Values from experiment

Researchers measured KBr (at 10000 nm, approximate value, near 1000 cm-1, 298 K) and found that its refractive index is 1.53.
Researchers measured Al2O3 (at 800 nm, Ti-doped) and found that its refractive index is 1.76.
Researchers measured Na4P2O7 (at 589 nm, middle principal value) and found that its refractive index is 1.477.
When SiO2 (amorphous, at 550 nm, fused silica) is measured, the refractive index is 1.46.
Researchers measured Na2B4O7(H2O)5 (at 589 nm, tincalconite, along c) and found that its refractive index is 1.477.
When TiO2 (P42/mnm, at 1000 nm, rutile, in the basal plane) is measured, the refractive index is 2.485.
When NaLa(SO4)2(H2O) (at 589 nm, in the basal plane) is measured, the refractive index is 1.564.
Researchers measured Si (at 10000 nm, low resistivity p- or n-type) and found that its refractive index is 3.4177.